compound	ferroelectric Curie temperature (lab-measured) [°C]
K0.47Na0.53NbO3 ([001]C-poled)	428
Na0.5K0.5NbO3 (ceramic, loses polarization at about 180 C)	420
(Na0.5Bi0.5)0.94Ba0.06TiO3 (ceramic, sintered in nitrogen)	248
BiFeO3 (R3c, rhombohedrally distorted perovskite, approximate)	850